Reported measurements

Experiments find that Cr2O3 (273 K) has a heat capacity of 113.28 J/(mol K).
Experiment gives RbCl (298 K) a heat capacity of 51.5 J/(mol K).
Experiment gives NbO (300 K) a heat capacity of 41.18 J/(mol K).
Experiment gives Ca5Si6O17(H2O)3 (298 K) a heat capacity of 595.8 J/(mol K).